compound	electron mobility (experimental) [cm²/(V s)]
Se (hexagonal, 300 K)	0.5
CrSi2 (298 K)	0.27
In0.135Ga0.865N (film, 3.2e+18 carriers per cm³, n-type, Si-doped, Hall, 298 K)	18.83
CdSnAs2 (1e+18 carriers per cm³, n-type)	11000
Ga0.47In0.53As (film, 2e+14 carriers per cm³, nominally undoped n-type MOCVD epilayer on InP, nearly lattice-matched, Hall, 77 K)	100000
CdSe (purest material, drift, 300 K)	800
La2.39Ca0.599Te4 (polycrystal, 2.5e+21 carriers per cm³, Hall, 298 K)	2.3
Ti4O7 (metallic state, Hall, 160 K)	4